Laboratory data

Task: give the experimental result for SrCO3 (Pnma, strontianite).
Answer: density 3.843 g/cm³

Q: What density has been measured for Ti5Si3 (P63/mcm, D8_8)?
A: 4.4 g/cm³.

Q: What density has been measured for K3Na(SO4)2 (rhombohedral)?
A: 2.7 g/cm³.

Q: What density has been measured for Cu3SbSe4 (sphalerite, experimental)?
A: 6 g/cm³.

Q: What density has been measured for Tl4P2O7 (288 to 298 K)?
A: 6.79 g/cm³.

Q: What density has been measured for Pu2C3 (cubic)?
A: 12.7 g/cm³.

Q: What density has been measured for PbO (given as relative density)?
A: 9.5 g/cm³.

Q: What density has been measured for SiO2 (P1, α-tridymite)?
A: 2.281 g/cm³.

Task: give the experimental result for CaLu2Se4 (rhombohedral CaHo2Se4 type).
Answer: density 6.1 g/cm³

Task: give the experimental result for CaSiO3 (pseudowollastonite (triclinic), 298 K).
Answer: density 2.899 g/cm³

Task: give the experimental result for TeO3 (amorphous, α, 289 K).
Answer: density 5.075 g/cm³

Q: What density has been measured for Al (675 K)?
A: 2.617 g/cm³.

Task: give the experimental result for ThC (cubic, theoretical density).
Answer: density 10.67 g/cm³

Task: give the experimental result for Ca70Mg30 (amorphous).
Answer: density 1.6 g/cm³

Q: What density has been measured for BaAl3H(AsO4)2(OH)6 (weilerite)?
A: 3.92 g/cm³.

Task: give the experimental result for Cs1.1Sn0.9Bi9.3Se15 (monoclinic, calculated from lattice parameters).
Answer: density 7.168 g/cm³

Q: What density has been measured for Mg3(PO4)2(H2O)8 (P21/c, bobierrite, synthetic)?
A: 2.195 g/cm³.

Task: give the experimental result for Ca6(Al12Si18O60)(H2O)36 (cowlesite, natural, Goble, Oregon).
Answer: density 2.14 g/cm³

Task: give the experimental result for Ag15Pb6Sb21Bi18S72 (clino-oscarkempffite, monoclinic, calculated from X-ray cell).
Answer: density 6.04 g/cm³

Task: give the experimental result for Mg5Ca(CO3)(PO4)3(OH) (P-1, heneuite, calculated from X-ray cell).
Answer: density 3.01 g/cm³

Q: What density has been measured for AsS (realgar, specific gravity, mineral)?
A: 3.56 g/cm³.

Q: What density has been measured for Fe2O3 (haematite, approximate, natural mineral)?
A: 5.1 g/cm³.

Q: What density has been measured for MgSiF6(H2O)6 (given as specific gravity)?
A: 1.788 g/cm³.

Task: give the experimental result for Ni3B7O13Br (Pca21, orthorhombic boracite).
Answer: density 4.1 g/cm³